Reported measurements

| compound | zone-centre TO phonon [cm⁻¹], experimental |
|---|---|
| GaN (wurtzite, E1) | 558.5 |
| GaP | 367.3 |